Values from experiment

formula	melting point (lab-measured) [K]
UB2 (hexagonal)	2644
Mo (bcc)	2900